Reported measurements

Experiment gives GaN (nominal value) a breakdown field of 3.3 MV/cm. Experiments find that SiO2 (film, reactively sputtered film) has a breakdown field of 1.5 MV/cm. Experiments find that HfO2 (film, 63 nm thick ALD film) has a breakdown field of 4.2 MV/cm. Experiments find that Si (avalanche, doping about 1e16 cm-3, 298 K) has a breakdown field of 0.38 MV/cm.